Q: What unit cell has been measured for CrBr3 (R-3, BiI3 type)?
A: c = 18.35 Å.

Q: What unit cell has been measured for Ni3N (ε-Fe3N type)?
A: a = 2.67 Å, c = 4.31 Å.